Laboratory data

| formula | unit cell, lab-measured |
|---|---|
| Nd (Im-3m, β, bcc, phase stable above 1135 K) | a = 4.13 Å |
| HF(H2O)0.5 | a = 3.478 Å, b = 6.039 Å, c = 11.415 Å |
| TiAl | a = 3.986 Å, c = 4.085 Å |
| MgK2(PO3)4 | a = 11.1 Å, b = 12.56 Å, c = 7.612 Å |
| Ba5Si4O12(OH)2 (P4/mnc) | a = 7.745 Å, c = 11.68 Å |
| Rb4CdAs2S9 (triclinic, 173 K) | a = 9.122 Å, b = 9.285 Å, c = 12.4 Å |
| InAlCdO4 (R-3m, (1,1)-type) | c = 27.6 Å |
| Cu(OH)Cl (α, α-Cu(OH)Cl type) | a = 5.555 Å, b = 6.671 Å, c = 6.127 Å |
| CsGeCl3 (perovskite-type) | a = 5.47 Å |
| PbSeO3 (molybdomenite, monoclinic) | b = 5.48 Å |
| Hg5In2Se8 (cubic) | a = 11.888 Å |
| GaAs (300 K) | a = 5.654 Å |
| Cs2CdMn(BeF4)3 (P213, langbeinite type) | a = 10.451 Å |
| Th(SO4)2(H2O)8 (monoclinic) | a = 8.51 Å, b = 11.86 Å, c = 13.46 Å |
| KMoF6 (powder, tetragonal, KNbF6 type) | c = 9.98 Å |
| Gd6Cl5C3 | a = 16.688 Å, b = 3.697 Å, c = 12.824 Å |